compound & method & size of the valence band offset [eV] \\
\hline
Al0.3Ga0.7As (approximate, read from graph of experimental values, with GaAs) & experiment & 0.16 \\
ZrO2 (amorphous, film, ultrathin evaporated ZrO2 on Si(001), with Si, Si's edge is higher) & experiment & 3.1 \\